Experimental results

Measurements on GaAs (film, 1e+16 carriers per cm³, MOCVD-grown GaAs, metal deposited in UHV, with Pr) yield a Schottky barrier for electrons of 0.76 eV.
By experiment, one obtains for GaAs ((100) face, epitaxial Al on arsenic-rich surface, ideality factor about 1.04, with Al) a Schottky barrier for electrons of 0.66 eV.
Measurements on SiO2 (amorphous, film, metal-SiO2-Si(100) tunnel diodes, oxide 2-4 nm, mean value, with Pt) yield a Schottky barrier for electrons of 4.5 eV.
By experiment, one obtains for Al0.15Ga0.85N (film, 1e+17 carriers per cm³, with Ni) a Schottky barrier for electrons of 1.25 eV.
Measurements on ZnO ((000-1) face, chemically cleaned, air-exposed, with Ag) yield a Schottky barrier for electrons of 0.8 eV.
By experiment, one obtains for SiC (P63mc, film, 6H, n-type (N-doped), Si face, average over donor concentrations, with Au) a Schottky barrier for electrons of 1.62 eV.
Measurements on Si (chemically prepared surface, with W, 300 K) yield a Schottky barrier for electrons of 0.65 eV.
Measurements on GaAs (film, (001) face, 2e+17 carriers per cm³, n-type, (2x4) As-rich surface, no interfacial superstructure, with Al) yield a Schottky barrier for electrons of 0.83 eV.